Laboratory data

Experiment gives SnTi2 (hP6) a unit cell of a = 4.65 Å.
Experiments find that CoS (P63/mmc, B8) has a unit cell of a = 3.374 Å, c = 5.188 Å.
Experiment gives MgSiO3 (high clinoenstatite (triclinic), 298 K) a unit cell of a = 10 Å, b = 8.934 Å.
Experiment gives ThSb2 (P4/nmm, tetragonal) a unit cell of a = 4.344 Å, c = 9.154 Å.
Experiments find that Mo0.5Nb0.5Si2 (powder, hexagonal) has a unit cell of a = 4.709 Å, c = 6.536 Å.
Experiments find that SnO2 (tetragonal) has a unit cell of a = 4.75 Å, c = 3.19 Å.
Experiment gives MoB2 (P6/mmm, AlB2 (C32) type, boron-deficient, near 70 at.% B) a unit cell of c = 3.113 Å.
Experiment gives HoFe10V2 (I4/mmm, ThMn12 type) a unit cell of a = 8.479 Å, c = 4.767 Å.
Experiment gives K2NiF4 (I4/mmm, K2NiF4 type, 80 K) a unit cell of a = 3.994 Å, c = 13.04 Å.
Experiments find that Ba5CaSm2Fe4O15 (P63mc, Ba6Nd2Al4O15 type) has a unit cell of a = 11.655 Å, c = 6.987 Å.
Experiment gives Ag0.9844Ge0.0156 (α solid solution) a unit cell of a = 4.086 Å.
Experiments find that Ta3Sn (Pm-3n, polycrystal, beta-W type) has a unit cell of a = 5.278 Å.
Experiments find that Cu9In4 (cubic) has a unit cell of a = 9.097 Å.
Experiments find that CoF2 (rutile) has a unit cell of a = 4.669 Å, c = 3.196 Å.
Experiment gives N2H6Cl2 (Pa-3) a unit cell of a = 7.87 Å.
Experiment gives TiO2 (I41/amd, anatase) a unit cell of a = 3.78 Å, c = 9.51 Å.
Experiment gives TiAl3 (I4/mmm, ε(l), low-temperature TiAl3) a unit cell of a = 3.877 Å.
Experiment gives Fe2F5 (tetragonal) a unit cell of a = 8.04 Å, c = 9.54 Å.
Experiment gives TbB2 (P6/mmm, polycrystal, AlB2 type) a unit cell of a = 3.29 Å, c = 3.878 Å.
Experiments find that CuInSe2 has a unit cell of a = 5.76 Å.
Experiment gives LaF3 (P-3c1) a unit cell of a = 7.183 Å, c = 7.352 Å.
Experiment gives TlSbS2 (weissbergite, triclinic cell not reduced) a unit cell of a = 11.8 Å, b = 6.4 Å, c = 6.1 Å.
Experiments find that CaCO3 (vaterite) has a unit cell of a = 7.151 Å, c = 16.94 Å.
Experiments find that UAl1.08Fe0.92 (P63/mmc, MgZn2 type (C14)) has a unit cell of a = 5.23 Å, c = 8.18 Å.